TlGaS2's band gap is about 2.45 eV. ZnGa2Se4 is a semiconductor whose band gap is 2.2 eV.